Measured properties

## CaF2 (Fm-3m, fluorite)
Experimental results
surface energy: 0.51 J/m²

## Ge ((111) face)
Experimental results
surface energy: 1.06 J/m²

## SrF2 ((111) face)
Experimental results
surface energy: 0.356 J/m²

## LiF (fracture surface energy, in liquid N2, 77 K)
Experimental results
surface energy: 0.4 J/m²